Values from experiment

composition, source, Young's modulus [GPa]
"Ni (Fm-3m, polycrystal, fcc, 298 K)", measured, 207
Fe (filament), measured, 210